Experiments find that CsRh(SO4)2(H2O)12 (at 589 nm, alum) has a refractive index of 1.5.
Experiment gives MnO (Fm-3m, at 589 nm, manganosite) a refractive index of 2.2.
Experiments find that MgF2 (P42/mnm, at 1083 nm, sellaite, in the basal plane, 292.65 K) has a refractive index of 1.4.
Experiment gives Sb2O3 (at 589 nm, valentinite, least principal value) a refractive index of 2.2.